Q: What core-level binding energy has been measured for AlF1.4(OH)1.6(H2O)1 (powder, pyrochlore, O 1s, main component, charge reference C 1s 285 eV, for O)?
A: 533 eV.

Q: What core-level binding energy has been measured for SrF2 (4p, relative to vacuum, charging corrected, for Sr)?
A: 25 eV.

Task: give the experimental result for NH4NO3 (solid, N 1s, lower of two peaks (ammonium N), referenced to Pt 4f7/2 = 71.1 eV, for N).
Answer: core-level binding energy 400.9 eV

Q: What core-level binding energy has been measured for Cs11O3Rb7 (4d3/2, for Cs)?
A: 79.3 eV.

Task: give the experimental result for CdF2 (1s, C 1s = 285.0 eV reference, for F).
Answer: core-level binding energy 684.4 eV

Q: What core-level binding energy has been measured for LiNbO3 (Mo 3d5/2, Mo5+ dopant; 0.5 mol% Mo, 7.2 mol% Zn codoped, for Mo)?
A: 231 eV.

Q: What core-level binding energy has been measured for Ga2O3 (film, β, 2p, lower-energy peak of the doublet, film 3-4 nm thick, for Ga)?
A: 1117.6 eV.

Task: give the experimental result for Tm (4d, unsplit, for Tm).
Answer: core-level binding energy 180 eV